Reported measurements

FeSn (P6/mmm, for Fe) by measurement -> effective paramagnetic moment 4.5 μB
PrOs2Si2 (for Pr) by measurement -> effective paramagnetic moment 3.53 μB
MnF3 (for Mn) by measurement -> effective paramagnetic moment 4.91 μB
K2CuFe(CN)6 (from susceptibility at one temperature, for Cu, 293 K) by measurement -> effective paramagnetic moment 1.85 μB
MoCl4 (α, room-temperature effective moment, not Curie-Weiss, for Mo, 298 K) by measurement -> effective paramagnetic moment 0.85 μB
Nd2S3 (β, for Nd) by measurement -> effective paramagnetic moment 3.4 μB
ZnFeF5(H2O)2 (Curie-Weiss fit 200-300 K, for Fe) by measurement -> effective paramagnetic moment 5.95 μB
K2VF6 (for V) by measurement -> effective paramagnetic moment 2.05 μB
Cu0.6Mg0.4Al2O4 (Fd-3m, spinel, quenched from 1173 K, for Cu) by measurement -> effective paramagnetic moment 2.38 μB
UGeS (P4/nmm, PbFCl type, for U) by measurement -> effective paramagnetic moment 2.6 μB
U0.5Th0.5O2.25 (temperature-dependent moment, no linear susceptibility region, for U, 298 K) by measurement -> effective paramagnetic moment 1.46 μB
Pd0.95Gd0.05 (for Gd) by measurement -> effective paramagnetic moment 7 μB